Reported measurements

Q: What grain-boundary energy has been measured for Au (fcc, coherent twin boundary, 1273 K)?
A: 0.015 J/m².

Task: give the experimental result for Cu (fcc, twin boundary on (111)).
Answer: grain-boundary energy 0.024 J/m²

Q: What grain-boundary energy has been measured for Cu (typical value, 1198 K)?
A: 0.625 J/m².

Q: What grain-boundary energy has been measured for Ni (grain boundary)?
A: 0.866 J/m².

Q: What grain-boundary energy has been measured for Cu0.84Al0.16 (polycrystal, average high-angle boundary, free energy, 1073 K)?
A: 0.55 J/m².

Task: give the experimental result for Pb (low-angle boundary, misorientation 2.85 deg).
Answer: grain-boundary energy 0.065 J/m²

Task: give the experimental result for Au (polycrystal, average high-angle boundary, free energy, 1273 K).
Answer: grain-boundary energy 0.378 J/m²

Q: What grain-boundary energy has been measured for Zn (high-angle)?
A: 0.34 J/m².